| Crystal | E_g (eV) |
|---|---|
| LiMo6S8 | 0 |
| BiLi | 0 |